Experimental results

SrTiO3 (at 1 GHz, 298 K) | experimental | static permittivity 232
ZnS (ZnS type) | experimental | static permittivity 8.3
Al2O3 (ceramic, 96% alumina ceramic) | experimental | static permittivity 9.4
ZnS (P63mc, wurtzite) | experimental | static permittivity 8.3
ThO2 (Ca-doped, above dipolar relaxation frequency, 298 K) | experimental | static permittivity 16.2
Bi3NbO7 (ceramic, microwave frequency) | experimental | static permittivity 91
PbZr0.95Ti0.05O3 (ceramic, doped with 0.8 mol% WO3, metastable ferroelectric state) | experimental | static permittivity 303
ZnS (F-43m, zincblende, 300 K) | experimental | static permittivity 8.6
LiNbO3 (unclamped, congruent, undoped, along a, 298 K) | experimental | static permittivity 87
SrTiO3 (film, rf sputtered at 500 C, 0.24 um thick) | experimental | static permittivity 200
ZnTe (cubic, constant stress, 298 K) | experimental | static permittivity 10.1
Na0.25La0.75Mg0.25Ti0.75O3 (Pnma, ceramic, perovskite, microwave frequency, 94.1% dense) | experimental | static permittivity 47.8
Ba3Zn0.3Co0.7NbTaO9 (P-3m1, ceramic, 1:2 ordered hexagonal perovskite, at microwave frequency, sintered at 1400 °C for 5 h) | experimental | static permittivity 34.5
BaTiO3 (ceramic, poled ceramic) | experimental | static permittivity 1200
ZnO (300 K) | experimental | static permittivity 8
Na0.5Bi4.5Ti4O15 (ceramic, doped with 0.375 wt% MnCO3) | experimental | static permittivity 140
ZnO (P63mc, film, wurtzite, c-axis-oriented sputtered film) | experimental | static permittivity 11
MnWO4 (component 33, at 5 to 500 kHz, 298 K) | experimental | static permittivity 16.5
BeO (ceramic, 99.5% purity, 300 K) | experimental | static permittivity 6.9
GdScO3 (amorphous, film, approximate, common value for amorphous scandate films) | experimental | static permittivity 22
KH2AsO4 (clamped (constant strain), along c) | experimental | static permittivity 19
ZrTiO4 (ceramic, at 5.3 GHz, 0.5 wt% Hf added) | experimental | static permittivity 36
Ba2NaNb5O15 (orthorhombic, unclamped, along a) | experimental | static permittivity 235
AlN (film, effective thin-film value eps33,f, along c) | experimental | static permittivity 10.4